## AlSb
Measured results
band gap: 1.69 eV

## InSb (F-43m, zincblende, direct, 300 K)
Measured results
band gap: 0.16 eV

## Cu2FeSnS4
Measured results
band gap: 1.5 eV

## CuGa3S5 (amorphous, film, spray-pyrolysed)
Measured results
band gap: 1.8 eV

## Li2CdSiS4 (orthorhombic)
Measured results
band gap: 3.76 eV

## CdSe
Measured results
band gap: 1.76 eV

## P (black phosphorus, direct, bulk, ARPES)
Measured results
band gap: 0.3 eV

## ZnO (direct, 4 K)
Measured results
band gap: 3.44 eV

## Zn0.3Cd0.7O (film, film grown by plasma-enhanced MOCVD)
Measured results
band gap: 1.85 eV

## ZnS (F-43m, zinc blende, direct, at liquid nitrogen or helium temperature, reflectivity)
Measured results
band gap: 3.94 eV

## Si (indirect, 403 K)
Measured results
band gap: 1.09 eV

## Si (crystalline)
Measured results
band gap: 1.1 eV

## Zn2SiO4 (phenakite type)
Measured results
band gap: 5.4 eV

## Tl6I4S (direct)
Measured results
band gap: 2.04 eV

## PbSe (300 K)
Measured results
band gap: 0.28 eV

## TiO2 (P42/mnm, rutile)
Measured results
band gap: 3.06 eV

## Ga0.29In0.71As (polycrystal, direct, n-type, extrapolated to 0 K, optical absorption, 0 K)
Measured results
band gap: 0.6 eV

## In0.11Ga0.89N (film, from A1(LO) resonance profile, compositionally inhomogeneous alloy, resonant Raman scattering, 298 K)
Measured results
band gap: 3.15 eV

## GaAs0.15P0.85 (indirect, 300 K)
Measured results
band gap: 2.2 eV

## AlSb (300 K)
Measured results
band gap: 1.6 eV

## Sn2Nb2O7 (Fd-3m, pyrochlore)
Measured results
band gap: 2.4 eV

## CdS (P63mc, wurtzite, direct)
Measured results
band gap: 2.51 eV

## GaN (1.6 K)
Measured results
band gap: 3.5 eV

## Cr2O3
Measured results
band gap: 3.7 eV